Values from experiment

| compound | formation enthalpy [kJ/mol], lab-measured |
|---|---|
| CdI2 (α, hexagonal, 298 K) | -203 |
| LaCl3 (hexagonal, 298 K) | -1070 |
| S4N4H4 (298 K) | 318 |
| MgF2 (P42/mnm, rutile) | -1120 |
| CaSO4(H2O)0.5 (α, coarse crystals, 298 K) | -1580 |
| ZrI4 (298 K) | -489 |
| MgFe2O4 (α, cubic) | -1430 |
| CrO3 (orthorhombic, 298 K) | -587 |